| composition | activation energy of ionic conduction [eV], experimental |
|---|---|
| NaI (low-temperature range, from ln(sigma) vs 1/T, 443 to 623 K) | 0.6 |
| Li10GeP2S12 (tetragonal, for Li) | 0.25 |
| CaS (sulfur pressure 1e-6 atm, same value with 1 wt% Y2S3, for Ca, 973 to 1273 K) | 0.45 |
| Cu2HgI4 (powder, β, pressed powder, 288 to 339 K) | 0.39 |